Measured properties

compound	unit cell (measured)
YbCl3 (monoclinic)	a = 6.741 Å, b = 11.657 Å, c = 6.384 Å
CoSb2 (CoSb2 type, monoclinic)	a = 6.52 Å, b = 6.38 Å, c = 6.55 Å
Cr0.9918Mo0.0082 (polycrystal, 1.5 wt% Mo, 293 K)	a = 2.888 Å
Al (Fm-3m, fcc)	a = 4.063 Å
CaHPO4 (monetite)	a = 6.91 Å, b = 6.627 Å, c = 6.998 Å
Pr2Fe14B (tetragonal R2Fe14B)	a = 8.82 Å, c = 12.25 Å
SrIn0.5Nb0.5O3 (perovskite, cubic or pseudocubic cell)	a = 4.057 Å
GaAs0.2Sb0.8 (homogeneously melted and annealed)	a = 6.01 Å
Cu2SiS3 (tetragonal, low-temperature modification)	a = 5.29 Å, c = 10.156 Å
PdP2 (PdP2 type, 298 K)	c = 6.206 Å
TlBa2CaCu2O7 (tetragonal)	c = 12.7 Å
Am (fcc)	a = 4.894 Å
WB (β, TaB type)	a = 3.19 Å, b = 8.46 Å, c = 3.07 Å
Bi2Se3 (Sb2Te3 type)	a = 4.14 Å, c = 28.6 Å
ZnO (298 K)	a = 3.24 Å, c = 5.18 Å
ZrZn6 (orthorhombic)	a = 17.8 Å, b = 12.5 Å, c = 8.68 Å
Sr2FeMnO5 (Pm-3m, cubic, disordered oxygen vacancies)	a = 3.893 Å
K0.86ZrS2 (powder, Iab)	a = 3.666 Å, c = 67.9 Å
Mg(BH4)2(NH3)6 (orthorhombic)	a = 9 Å, b = 12.4 Å, c = 10.78 Å
C60 (polycrystal, 3D-polymerized body-centred orthorhombic, phase A, quenched from 13 GPa, 820 K)	a = 8.67 Å, b = 8.81 Å, c = 12.6 Å
BaCrO3 (R-3m, 27R)	a = 5.649 Å, c = 62.705 Å
TlHoS2 (R-3m, alpha-NaFeO2 type)	a = 4.04 Å, c = 22.46 Å
Li7Ti5O12 (rock-salt type)	a = 8.354 Å
AgBiS2 (LiFeO2 type (NaCl superstructure or random))	a = 5.648 Å